In the laboratory, Pt (polycrystal, at 600 nm, fcc, polished) shows a reflectance of 70 %.
In the laboratory, InSb (at 54400 nm, reststrahlen peak maximum, 298 K) shows a reflectance of 84 %.
According to lab measurements, CuGaS2 (at 2500 nm) has a reflectance of 21 %.
According to lab measurements, InP (at 206.6 nm, derived from measured dielectric function) has a reflectance of 46.1 %.
In the laboratory, Mo (at 700 nm, polished, arc melted, relative to magnesium carbonate, 9° incidence, 298 K) shows a reflectance of 58 %.
According to lab measurements, Fe2TiO4 (Fd-3m, at 470 nm, ulvöspinel, inverse spinel) has a reflectance of 17 %.
In the laboratory, BiTe (wehrlite, mean, green light, in air) shows a reflectance of 55 %.
In the laboratory, AuSb2 (Pa-3, at 580 nm, aurostibite) shows a reflectance of 62.2 %.
According to lab measurements, Ni (film, at 400 nm, freshly evaporated) has a reflectance of 55 %.
According to lab measurements, PbHgCu3BiSe5 (at 700 nm, petrovicite, R2, polished section) has a reflectance of 45.5 %.
According to lab measurements, Pb9As13S28 (P21, at 640 nm, liveingite, R1, minimum for polarised light) has a reflectance of 32.1 %.
According to lab measurements, AgBiS2 (at 640 nm, matildite, R2, higher reflectance in polished section) has a reflectance of 46.7 %.